Experiment gives Fe (273 K) a resistivity of 9.07 μΩ cm.
Experiment gives Zn (hexagonal, in the basal plane) a resistivity of 5.83 μΩ cm.
Experiments find that Mg (hexagonal, 293 K) has a resistivity of 4.46 μΩ cm.
Experiment gives K (ideal, residual resistivity subtracted, 150 K) a resistivity of 3.005 μΩ cm.